Reported measurements

Ag (at 550 nm) by measurement -> reflectance 94 %
Ni (at 413 nm) by measurement -> reflectance 49.5 %
Ag (film, at 302 nm, sputtered) by measurement -> reflectance 12 %
NiO (approximate, visible and near infrared) by measurement -> reflectance 16 %